Reported measurements

composition, source, bond length [Å]
"MnF3 (longest pair in distorted octahedron, for Mn-F)", experimental, 2.09
"Na (P63/mmc, hcp, for Na-Na)", experimental, 3.767